Reported measurements

- RbGa(SO4)2(H2O)12: density (lab-measured) 2.025 g/cm³
- Ca3Fe2(SiO4)3 (andradite garnet): density (lab-measured) 3.83 g/cm³
- Li2O2: density (lab-measured) 2.3 g/cm³
- PbO (P4/nmm, litharge): density (lab-measured) 9.14 g/cm³
- NH4VO3 (298 K): density (lab-measured) 2.3 g/cm³
- MgTiO3 (298 K): density (lab-measured) 3.91 g/cm³
- Pu2O3 (β, hexagonal, X-ray density for Pu atomic weight 244): density (lab-measured) 11.789 g/cm³
- WB: density (lab-measured) 16 g/cm³
- Pb2Bi2S5 (Pnma, cosalite, calculated from unit cell): density (lab-measured) 7.12 g/cm³
- NH4I3 (orthorhombic): density (lab-measured) 3.749 g/cm³
- Sb (native antimony, natural mineral, about 98% Sb): density (lab-measured) 6.6 g/cm³
- PbF2 (298 K): density (lab-measured) 8.44 g/cm³
- CaMg2Sb2 (P-3m1, Al2CaSi2 type): density (lab-measured) 3.95 g/cm³
- BaSO4 (Pnma, barite, calculated from unit cell): density (lab-measured) 4.48 g/cm³
- Al2O3 (polycrystalline fibre, along fibre): density (lab-measured) 3.96 g/cm³
- Mg2B6O11(H2O)15 (P21/c, inderite): density (lab-measured) 1.785 g/cm³
- UN (298 K): density (lab-measured) 14.3 g/cm³
- KNbO3 (perovskite type): density (lab-measured) 4.62 g/cm³
- Ba2TiSi2O8 (fresnoite, calculated from X-ray cell): density (lab-measured) 4.45 g/cm³
- Cs3Lu2I9 (Ce-doped): density (lab-measured) 4.8 g/cm³
- PuPb3 (Pm-3m, probably ordered AuCu3 type): density (lab-measured) 12.86 g/cm³
- CuPb3Bi7S10Se4 (nordstromite): density (lab-measured) 7.13 g/cm³
- CaMg(UO2)(CO3)3(H2O)12 (P21/m, swartzite, measured specific gravity): density (lab-measured) 2.3 g/cm³
- Mg(BrO3)2(H2O)6 (cubic): density (lab-measured) 2.289 g/cm³
- NaCa2Al5Si13O36(H2O)14 (stilbite): density (lab-measured) 2.2 g/cm³
- RhAsS (pyrite-type derivative, 298 K): density (lab-measured) 7.22 g/cm³
- (ZrO2)0.972(Y2O3)0.028 (tetragonal): density (lab-measured) 6.1 g/cm³
- SiC (ceramic, 6H, hot pressed, 92% 6H with minor other polytypes, minimal porosity): density (lab-measured) 3.22 g/cm³
- FeSi2 (β): density (lab-measured) 4.94 g/cm³
- Ba4Si3Se9Br2 (hexagonal, X-ray density): density (lab-measured) 4.487 g/cm³
- K2ThO3 (monoclinic, Li2TiO3 type, experimental density): density (lab-measured) 5.4 g/cm³
- Na3Li3Ti2F12 (Ia-3d, powder, garnet, experimental density, not X-ray): density (lab-measured) 2.88 g/cm³